In the laboratory, Cr2Ge2Te6 (bilayer) shows a Curie temperature of 28 K. According to lab measurements, Bi2NiMnO6 (film) has a Curie temperature of 100 K. In the laboratory, La0.7Sr0.3Mn0.9Ti0.1O3 (polycrystal, perovskite, broad transition) shows a Curie temperature of 266 K. In the laboratory, GdIr2 (Fd-3m, C15) shows a Curie temperature of 89 K. According to lab measurements, TbFe4As12 (Im-3, polycrystal, filled skutterudite, ferromagnetic-like transition, possibly ferrimagnetic or canted) has a Curie temperature of 38 K. According to lab measurements, Pd0.9972Fe0.0028 (dilute alloy, 0.28 at.% Fe) has a Curie temperature of 9 K. In the laboratory, Gd2Fe17 shows a Curie temperature of 460 K. According to lab measurements, BaFe12O19 (M-type hexaferrite) has a Curie temperature of 723 K.